Laboratory data

In the laboratory, Gd2LuFe4.4Al0.6O12 (film) shows a saturation magnetisation of 0.0189 T.